Values from experiment

As measured, Ta (annealed, 293 K) is found to have a linear thermal expansion coefficient of 6.5 10⁻⁶/K.